Experimental results

- C (Fd-3m, (111) face, diamond): Young's modulus (measured) 1164 GPa
- Al2O3 (373 K): Young's modulus (measured) 329 GPa
- Ti0.6754Nb0.2761Zr0.0486 (Im-3m, polycrystal, β (bcc), composition converted from wt%): Young's modulus (measured) 65 GPa
- Bi6Cu2Se3.4Br0.6O6 (polycrystal): Young's modulus (measured) 49.2 GPa
- MoS2 (2H, bilayer, in the basal plane): Young's modulus (measured) 200 GPa
- Cs (bcc): Young's modulus (measured) 1.72 GPa
- TlBr (close to 1/s11, not an isotropic average): Young's modulus (measured) 29.49 GPa
- TiC (cubic): Young's modulus (measured) 420 GPa
- CrB2 (hexagonal): Young's modulus (measured) 540 GPa
- Pt60Ni15P25 (amorphous, melt-spun wire): Young's modulus (measured) 93.5 GPa
- SiO2 (low quartz, 823 K): Young's modulus (measured) 68.2 GPa
- Cu (polycrystal, cold-rolled, textured, along rolling direction): Young's modulus (measured) 139 GPa